Experimental results

[experimental] GeNi2O4 (Fd-3m, spinel): magnetic order = antiferromagnetic
[experimental] NiVO3 (triclinic distorted corundum): magnetic order = antiferromagnetic
[experimental] Co (Im-3m, film, bcc, ultrathin film, 1.5 to 20 monolayers, on icosahedral Al-Pd-Mn): magnetic order = ferromagnetic
[experimental] Fe3BO5 (ludwigite, canted, below about 50 K): magnetic order = antiferromagnetic
[experimental] Er6Mn23 (Fm-3m, Th6Mn23 type): magnetic order = ferrimagnetic
[experimental] Pb3Mn2WO9 (perovskite): magnetic order = ferrimagnetic
[experimental] CoCl2 (rhombohedral): magnetic order = antiferromagnetic
[experimental] MnCr2S3Se (Fd-3m, spinel): magnetic order = ferrimagnetic
[experimental] Eu0.7Y0.3MnO3 (incommensurate spiral ground state): magnetic order = antiferromagnetic
[experimental] V2O3 (0 K): magnetic order = antiferromagnetic
[experimental] RbFe(MoO4)2 (120 degree in-plane order, incommensurate between layers): magnetic order = antiferromagnetic
[experimental] Fe0.69Mn0.31 (cubic): magnetic order = antiferromagnetic
[experimental] RuSr2GdCu2O8 (Ru-1212, G-type order of Ru sublattice, with weak ferromagnetic component seen in magnetisation): magnetic order = antiferromagnetic
[experimental] La0.6Sr0.4MnO2.98 (ceramic, 10 K): magnetic order = ferromagnetic
[experimental] UB2C (R-3m, β, ThB2C type): magnetic order = ferromagnetic
[experimental] La0.65Ca0.3Ag0.05MnO3 (Pnma, polycrystal, orthorhombic perovskite): magnetic order = ferromagnetic